Laboratory data

composition & method & linear thermal expansion coefficient [10⁻⁶/K] \\
\hline
Gd (P63/mmc, hcp, in the basal plane) & experiment & 6.3 \\
SiC (primarily alpha, 293 K) & experiment & 2.3 \\
H2O (ice, 193 K) & experiment & 39.2 \\
Mg (close-packed hexagonal, 293 to 773 K) & experiment & 29.9 \\
ZrC & experiment & 6 \\
CaO (ceramic, 96.3% dense, 298 to 673 K) & experiment & 13 \\
Si3N4 (ceramic, hot pressed) & experiment & 2 \\
Ag3AsS3 (R3c, proustite, in the basal plane, 300 K) & experiment & 16 \\
(CaO)3(SiO2)2(H2O)3 (afwillite, along normal to (100), 298 K) & experiment & 19.3 \\
ZrV2O7 (ceramic, mean above 426 K) & experiment & -4.61 \\
MgO (ceramic, mean up to the upper temperature) & experiment & 15.9 \\
Al6Si2O13 (mullite, average over directions) & experiment & 5.3 \\
PbSe (Fm-3m, rock salt, 100 K) & experiment & 17.37 \\
B4C (ceramic, 298 to 373 K) & experiment & 3.3 \\
Al2O3 (ceramic, 99.5% purity, 298 to 673 K) & experiment & 7.6 \\
Sc (mean value at 400 C) & experiment & 11.4 \\